Experimental results

SiO2 (approximate, stated for crystalline silica) | lab-measured | melting point 1710 °C
Cu | lab-measured | melting point 1088 °C
CaFe4O7 (C2) | lab-measured | melting point 1205 °C
KCl | lab-measured | melting point 774 °C
TeF6 | lab-measured | melting point -37.7 °C
As (α, under 28 atm) | lab-measured | melting point 817.1 °C
MnO | lab-measured | melting point 1781 °C
SrBr0.6I1.4 (solid solution, melting minimum) | lab-measured | melting point 470 °C
LaCu4 | lab-measured | melting point 902 °C
Nb5Si3 | lab-measured | melting point 2520 °C
UAl4 (incongruent, peritectic decomposition to UAl3 and Al-rich melt) | lab-measured | melting point 750 °C
HfC0.9 | lab-measured | melting point 3820 °C
BaHCl (PbClF type) | lab-measured | melting point 850 °C
Ag (99.99% pure) | lab-measured | melting point 960 °C
Re (rounded to nearest 100 °C) | lab-measured | melting point 3200 °C
AlCl3 | lab-measured | melting point 192.6 °C
EuTe | lab-measured | melting point 1526 °C
CdTe0.8S0.2 (congruent melting minimum of CdS-CdTe system) | lab-measured | melting point 1071 °C
Li2W2O7 | lab-measured | melting point 740 °C
Ag81.9Sb18.1 (dyscrasite, incongruent) | lab-measured | melting point 558 °C
PbGeO3 | lab-measured | melting point 786 °C
YbTl4Se3 (incongruent, peritectic) | lab-measured | melting point 350 °C
FeO (cubic) | lab-measured | melting point 1377 °C
Ni (film, electroplated, as deposited) | lab-measured | melting point 1455 °C
TaN (ε, hexagonal) | lab-measured | melting point 2800 °C
Mg3B2O6 | lab-measured | melting point 1358 °C
La2O2S (P-3m1, hexagonal) | lab-measured | melting point 2070 °C
Nb0.42Hf0.58 (bcc, minimum of the solid-solution melting curve) | lab-measured | melting point 2065 °C
Nd | lab-measured | melting point 1020 °C
Nb | lab-measured | melting point 2500 °C
HfSi2 | lab-measured | melting point 1545 °C
Tl2H2P2O7 | lab-measured | melting point 270 °C